{"formula": "Cd (4s, for Cd)", "source": "experimental", "core-level binding energy [eV]": 109.8}